Researchers measured Cd (hcp) and found that its Young's modulus is 64 GPa.